Experiments find that Ti0.643Nb0.357 (Im-3m, β (bcc), straight-line Arrhenius fit, for Ti) has an activation energy of diffusion of 2.56 eV.
Experiments find that InSb (for Sb, 673 to 773 K) has an activation energy of diffusion of 1.91 eV.
Experiments find that Pt (for Pt) has an activation energy of diffusion of 2.9574 eV.
Experiments find that Si (apparent diffusivity, unlimited vacancy supply, interstitial-limited, for Au) has an activation energy of diffusion of 1.13 eV.
Experiments find that Li2SO4 (polycrystal, for Li, 913 to 1063 K) has an activation energy of diffusion of 0.34 eV.
Experiments find that Si (neutral-vacancy component of diffusivity, for B) has an activation energy of diffusion of 3.46 eV.
Experiment gives CaWO4 (for Ca, 983 to 1393 K) an activation energy of diffusion of 0.991 eV.
Experiments find that SiC (for Li, 1523 to 2473 K) has an activation energy of diffusion of 1.7 eV.